Laboratory data

## C (cF8)
Experimental results
unit cell: a = 3.567 Å

## MoAl12 (body-centred cubic)
Experimental results
unit cell: a = 7.575 Å